Laboratory data

Q: What saturation moment per atom has been measured for Co2MnAl (Pm-3m, film, B2, 298 K)?
A: 0.72 μB.

Task: give the experimental result for Co2FeSi (Fm-3m, L2_1, ordered bulk samples).
Answer: saturation moment per atom 1.5 μB

Task: give the experimental result for PrB4 (P4/mbm, ThB4 type, per Pr, low-field saturation, for Pr, along [001], 4.2 K).
Answer: saturation moment per atom 1.9 μB

Task: give the experimental result for BaMn2Fe16O27 (W-type hexaferrite, 0 K).
Answer: saturation moment per atom 0.596 μB

Task: give the experimental result for Fe0.7Co0.3 (bcc).
Answer: saturation moment per atom 2.47 μB

Task: give the experimental result for Fe0.917Si0.083 (extrapolated to 0 K).
Answer: saturation moment per atom 2 μB

Task: give the experimental result for BaFe12O19 (M-type hexagonal ferrite, per formula unit, at 0 K, 0 K).
Answer: saturation moment per atom 0.622 μB

Q: What saturation moment per atom has been measured for CoFe0.6Ga1.4O4 (spinel, slowly cooled)?
A: 0.287 μB.

Task: give the experimental result for Co (bulk metal).
Answer: saturation moment per atom 1.7 μB

Task: give the experimental result for CuFe2O4 (spinel, after slow cooling, 0 K).
Answer: saturation moment per atom 0.186 μB

Q: What saturation moment per atom has been measured for Zn0.9Co0.1O (film, dilute magnetic oxide film, printed per 3d dopant ion)?
A: 0.1 μB.

Task: give the experimental result for MnFe2O4 (Fd-3m, spinel, 0 K).
Answer: saturation moment per atom 0.714 μB

Task: give the experimental result for Fe7Se8 (ordered NiAs type).
Answer: saturation moment per atom 0.0933 μB

Q: What saturation moment per atom has been measured for Fe16N2 (α'', body-centred tetragonal, per Fe atom)?
A: 2.58 μB.

Task: give the experimental result for NdCo4B (4.2 K).
Answer: saturation moment per atom 0.967 μB

Task: give the experimental result for Cr0.3Ni0.4Fe2.3O4 (Fd-3m, spinel, 10 K).
Answer: saturation moment per atom 0.373 μB

Task: give the experimental result for ZnNiMnO4 (spinel, 4.2 K).
Answer: saturation moment per atom 0.124 μB

Task: give the experimental result for GdPt2.
Answer: saturation moment per atom 2.26 μB

Q: What saturation moment per atom has been measured for Er (along 30° from c, 0 K)?
A: 9.1 μB.

Task: give the experimental result for BaFe12O19 (M-type hexaferrite).
Answer: saturation moment per atom 0.625 μB

Task: give the experimental result for Pr0.6Nd0.4Al2 (4.2 K).
Answer: saturation moment per atom 0.827 μB

Q: What saturation moment per atom has been measured for CrO2 (zero-temperature moment)?
A: 0.667 μB.

Q: What saturation moment per atom has been measured for NiFeAlO4 (annealed, extrapolated to 0 K)?
A: 0.0914 μB.

Task: give the experimental result for Y3Co0.10Fe4.80Si0.10O12 (Ia-3d, garnet, extrapolated to infinite field and 0 K, 0 K).
Answer: saturation moment per atom 0.235 μB

Q: What saturation moment per atom has been measured for Tb2Co7B3 (P6/mmm)?
A: 0.867 μB.

Task: give the experimental result for Ni3Ga (doped with 1 at.% Fe; printed per Fe atom).
Answer: saturation moment per atom 0.122 μB

Q: What saturation moment per atom has been measured for UGe2 (spontaneous moment from magnetization)?
A: 0.48 μB.

Task: give the experimental result for Fe (Im-3m, bcc).
Answer: saturation moment per atom 2.221 μB

Task: give the experimental result for Co0.779Cr0.221.
Answer: saturation moment per atom 0.24 μB

Task: give the experimental result for MnSe2 (monolayer, approximate, MBE-grown on GaSe-seeded GaAs).
Answer: saturation moment per atom 1.3 μB

Task: give the experimental result for Ni2MnGa (film, sum of element moments, 100 nm (110) film).
Answer: saturation moment per atom 0.825 μB

Q: What saturation moment per atom has been measured for Ho3Co11B4 (at 8 T, 4.2 K)?
A: 0.7656 μB.